Reported measurements

Sc2Cl2C (R-3m, 3R, for Sc-Cl) | experimental | bond length 2.605 Å
CuF2(H2O)2 (for Cu-O) | experimental | bond length 1.94 Å
Ag2O (Cu2O type, for Ag-O) | experimental | bond length 2.05 Å
TeO2 (α (paratellurite), equatorial bond, for Te-O) | experimental | bond length 1.903 Å
Mg0.10Mn0.87Zn0.05Ca0.98SiO4 (Pnma, olivine, mean Si-O distance, for Si-O, 297 K) | experimental | bond length 1.64 Å
Pb(UO2)(SiO4)(H2O) (kasolite, shortest bond, in uranyl group, for U-O) | experimental | bond length 1.71 Å
Sr2Fe0.92V0.08MoO6 (I4/m, powder, double perovskite, Fe-O(1), 2 bonds per octahedron, for Fe-O, 300 K) | experimental | bond length 1.983 Å
Kr (Fm-3m, fcc, for Kr-Kr, 82 K) | experimental | bond length 4.03 Å
TiO2 (P42/mnm, rutile, for Ti-O) | experimental | bond length 1.946 Å
Zn(HSeO4)2 (mean, Se-OH bond, O is hydrogen donor, for Se-O) | experimental | bond length 1.701 Å
Fe2SiO4 (Pnma, olivine, mean over SiO4 tetrahedron, for Si-O, 297 K) | experimental | bond length 1.633 Å
KAu(NO3)4 (monodentate nitrate, for Au-O) | experimental | bond length 2.02 Å